Reported measurements

According to lab measurements, Au (8.77 at% Ag in Au, for Ag, 1079 to 1290 K) has a diffusion prefactor D0 of 0.024 cm²/s.

In the laboratory, Si (neutral-vacancy component of diffusivity, for Ga) shows a diffusion prefactor D0 of 0.374 cm²/s.

According to lab measurements, Ni0.485Al0.515 (δ, for Co, 1323 to 1623 K) has a diffusion prefactor D0 of 0.093 cm²/s.

In the laboratory, Zr0.9897Nb0.0103 (for Nb, 1173 to 1473 K) shows a diffusion prefactor D0 of 5.07e-05 cm²/s.

In the laboratory, Zr (Im-3m, β, bcc, lattice self-diffusion, for Zr) shows a diffusion prefactor D0 of 8.5e-05 cm²/s.

According to lab measurements, PbTe (tracer, Te-rich crystals, for Pb, 823 to 973 K) has a diffusion prefactor D0 of 2500 cm²/s.

In the laboratory, Sn (β, for Sn, 433 to 499 K) shows a diffusion prefactor D0 of 10.7 cm²/s.

According to lab measurements, V (below 600 K, for D) has a diffusion prefactor D0 of 0.00038 cm²/s.

According to lab measurements, Si (for Ga) has a diffusion prefactor D0 of 3.3 cm²/s.

According to lab measurements, Al0.481Li0.519 (polycrystal, for Li, 300 to 368 K) has a diffusion prefactor D0 of 2.34e-06 cm²/s.

According to lab measurements, Th (Im-3m, β, bcc (A2), for Th) has a diffusion prefactor D0 of 0.5 cm²/s.

According to lab measurements, Ge (for Sb, 993 to 1173 K) has a diffusion prefactor D0 of 0.22 cm²/s.

In the laboratory, Nb0.98U0.02 (γ, chemical interdiffusion, for Nb, 1773 to 1923 K) shows a diffusion prefactor D0 of 2.8e+07 cm²/s.

In the laboratory, Pd0.6Ag0.4 (for T) shows a diffusion prefactor D0 of 0.0027 cm²/s.

In the laboratory, Mg (chemical diffusion, dilute solute, for Be, 773 to 873 K) shows a diffusion prefactor D0 of 8.06 cm²/s.

In the laboratory, Cd (P63/mmc, hcp, for Cd, in the basal plane) shows a diffusion prefactor D0 of 0.18 cm²/s.